- NaKThF6 (P-3): unit cell (measured) a = 6.307 Å, c = 7.891 Å
- N2 (α, 21 K): unit cell (measured) a = 5.67 Å
- Na3BN2 (powder, β-Li3BN2 type): unit cell (measured) a = 5.717 Å, b = 7.931 Å, c = 7.883 Å
- PbTe (powder, smoothed fit to measured a(T), 300 K): unit cell (measured) a = 6.461 Å
- TmMo6S8 (R-3, rhombohedral, hexagonal axes): unit cell (measured) a = 9.1 Å, c = 11.2 Å
- YbH2.55 (fcc): unit cell (measured) a = 5.192 Å
- In2O3 (film, cubic, Eu-doped, 1 at% Eu/In in spray solution): unit cell (measured) a = 10.128 Å
- SiO2 (low quartz (trigonal)): unit cell (measured) a = 4.91 Å, c = 5.4 Å
- ZrB2 (P6/mmm, C32, 65.3 at% B): unit cell (measured) a = 3.171 Å, c = 3.527 Å
- Cu2ZnSnS4 (I-4, powder, kesterite): unit cell (measured) a = 5.412 Å, c = 10.848 Å
- Th(O2)SO4(H2O)3 (powder, orthorhombic, tentative cell from powder data alone): unit cell (measured) a = 16.4 Å, b = 10.3 Å, c = 4.23 Å
- Rh5GaGe4 (P213, B20): unit cell (measured) a = 4.822 Å
- AgPbBiSeTe2 (cubic): unit cell (measured) a = 6.185 Å
- NaLaO2 (α-LiFeO2 type): unit cell (measured) a = 4.8 Å, c = 11.29 Å
- Cu2Pb5(SO4)3(CO3)(OH)6 (caledonite): unit cell (measured) b = 7.146 Å
- HgBa2CaCu2O6 (tetragonal, 1212): unit cell (measured) a = 3.86 Å, c = 12.6 Å